By experiment, one obtains for NH4HF2 (solid, 298 K) a standard entropy of 116 J/(mol K). By experiment, one obtains for In2Se3 (α, recommended mean of two calorimetric values, 298.15 K) a standard entropy of 203.1 J/(mol K). By experiment, one obtains for P4S3 (298 K) a standard entropy of 200.8 J/(mol K). Measurements on KMg3AlSi3O10F2 (fluorphlogopite, disordered, 298.15 K) yield a standard entropy of 336.3 J/(mol K). By experiment, one obtains for Co(OH)2 (β, 298 K) a standard entropy of 79 J/(mol K). Measurements on NaBO2 (trigonal, 298 K) yield a standard entropy of 74 J/(mol K). By experiment, one obtains for Al2Se3 (hexagonal, 298 K) a standard entropy of 154.8 J/(mol K). By experiment, one obtains for K2Si2O5 (monoclinic, 298 K) a standard entropy of 190.6 J/(mol K). Measurements on S (orthorhombic (α), 298.15 K) yield a standard entropy of 32.056 J/(mol K). Measurements on CuO (298 K) yield a standard entropy of 43 J/(mol K). Measurements on P (yellow, 298 K) yield a standard entropy of 41.1 J/(mol K). Measurements on PbSeO4 (298 K) yield a standard entropy of 167.8 J/(mol K). By experiment, one obtains for La2(MoO4)3 (monoclinic) a standard entropy of 390 J/(mol K). By experiment, one obtains for NaOH (rhombic, 298 K) a standard entropy of 64 J/(mol K). Measurements on Zn (298 K) yield a standard entropy of 41.65 J/(mol K). By experiment, one obtains for Gd (α, 298 K) a standard entropy of 68.1 J/(mol K). Measurements on InSb (cubic, 298 K) yield a standard entropy of 87.1 J/(mol K). By experiment, one obtains for AgCNO (298 K) a standard entropy of 121 J/(mol K). Measurements on Na2MoO4 yield a standard entropy of 159 J/(mol K). By experiment, one obtains for Nd (P63/mmc, α, double close-packed hexagonal, 298 K) a standard entropy of 71.1 J/(mol K). By experiment, one obtains for Sn (Fd-3m, grey tin, 298.15 K) a standard entropy of 44.76 J/(mol K). Measurements on As (gray arsenic, 298 K) yield a standard entropy of 35.1 J/(mol K). Measurements on S (monoclinic, 298 K) yield a standard entropy of 32.97 J/(mol K). Measurements on V2O5 (298 K) yield a standard entropy of 130.6 J/(mol K). By experiment, one obtains for W (298 K) a standard entropy of 33.6 J/(mol K). Measurements on PbSO4 (anglesite, 298 K) yield a standard entropy of 147.2 J/(mol K). Measurements on CdSe (P63mc, wurtzite, 298 K) yield a standard entropy of 83.3 J/(mol K). By experiment, one obtains for W (298 K) a standard entropy of 32.78 J/(mol K). By experiment, one obtains for HBO2 (β, monoclinic, 298 K) a standard entropy of 38 J/(mol K). Measurements on InSb (298.15 K) yield a standard entropy of 86.2 J/(mol K). By experiment, one obtains for CoCO3 (298 K) a standard entropy of 89 J/(mol K). By experiment, one obtains for YI3 (hexagonal, 298 K) a standard entropy of 207.1 J/(mol K).